{"formula": "NaCl (3s, for Cl)", "source": "measured", "core-level binding energy [eV]": 17.3}
{"formula": "Ti2InC (3d, for In)", "source": "measured", "core-level binding energy [eV]": 443.6}